Laboratory data

- GaAs (at 850 nm, coarsely rounded value): refractive index (experimental) 3.5